Experiment gives BaWO4 (298 K) a formation enthalpy of -402 kcal/mol. Experiments find that ThS (298 K) has a formation enthalpy of -94.5 kcal/mol. Experiments find that Sn(OH)4 (298 K) has a formation enthalpy of -265.3 kcal/mol. Experiment gives PBr5 (298 K) a formation enthalpy of -64.5 kcal/mol. Experiments find that NaCN(H2O)2 (298 K) has a formation enthalpy of -162.25 kcal/mol. Experiment gives Na2CrO4 (298 K) a formation enthalpy of -319.8 kcal/mol. Experiments find that Cr2O3 (298 K) has a formation enthalpy of -268.9 kcal/mol. Experiment gives AlCl3 (298 K) a formation enthalpy of -163.8 kcal/mol.